{"formula": "ZrRuP (hexagonal Fe2P type)", "source": "experimental", "superconducting temperature [K]": 13}
{"formula": "YBa2Cu3O7 (film, zero resistance, transition width 6 K, epitaxial sputtered film on SrTiO3)", "source": "experimental", "superconducting temperature [K]": 84}
{"formula": "Ba8Si46 (Pm-3n, type I clathrate)", "source": "experimental", "superconducting temperature [K]": 8}
{"formula": "YBa2Cu3O7 (film, oxygen content 7-delta)", "source": "experimental", "superconducting temperature [K]": 89.3}
{"formula": "Zr0.25Nb0.75 (approximate value, cold-drawn)", "source": "experimental", "superconducting temperature [K]": 11}
{"formula": "Bi0.1PtSb0.9 (P63/mmc, B8_1 (NiAs type))", "source": "experimental", "superconducting temperature [K]": 2.05}
{"formula": "Tl2Ba2CaCu2O8 (Tl-2212, oxygen content 8+y)", "source": "experimental", "superconducting temperature [K]": 110}
{"formula": "Sn (film, thin film, value depends on deposition temperature)", "source": "experimental", "superconducting temperature [K]": 4.1}
{"formula": "YBa2Cu3O7 (film, detector film on ZrO2)", "source": "experimental", "superconducting temperature [K]": 90}
{"formula": "YBa2Cu3O7 (film, approximate, c-axis oriented film, oxygen slightly deficient (7-delta))", "source": "experimental", "superconducting temperature [K]": 90}
{"formula": "YBa2Cu3O7 (film, onset, 700 nm MOCVD film on buffered NiW tape)", "source": "experimental", "superconducting temperature [K]": 90.5}
{"formula": "Hg0.95Re0.05Ba2Ca2Cu3O8 (polycrystal, Hg-1223, onset, as prepared, nominal Re content)", "source": "experimental", "superconducting temperature [K]": 135}
{"formula": "V (bcc)", "source": "experimental", "superconducting temperature [K]": 5.265}
{"formula": "LiTi2O4 (spinel, approximate)", "source": "experimental", "superconducting temperature [K]": 13}
{"formula": "Nb3Sn (fast-neutron irradiated 4x10^20 cm^-2, annealed 550 C)", "source": "experimental", "superconducting temperature [K]": 6.95}
{"formula": "Nb", "source": "experimental", "superconducting temperature [K]": 9.32}
{"formula": "La1.8Sr0.2CuO4 (ceramic, approximate, resistive transition, nominal oxygen content)", "source": "experimental", "superconducting temperature [K]": 38}
{"formula": "LaC2 (I4/mmm, CaC2 type)", "source": "experimental", "superconducting temperature [K]": 1.6}
{"formula": "Zn (hcp)", "source": "experimental", "superconducting temperature [K]": 0.85}
{"formula": "Mo6S4.8Te3.2 (Chevrel phase)", "source": "experimental", "superconducting temperature [K]": 2.7}
{"formula": "CPt2W3 (face-centred cubic (cF*))", "source": "experimental", "superconducting temperature [K]": 1.2}
{"formula": "Nb3Al", "source": "experimental", "superconducting temperature [K]": 17.2}
{"formula": "LaNiC2 (Amm2, CeNiC2 type)", "source": "experimental", "superconducting temperature [K]": 2.7}
{"formula": "FeSe0.89S0.11 (onset of diamagnetic signal)", "source": "experimental", "superconducting temperature [K]": 10.7}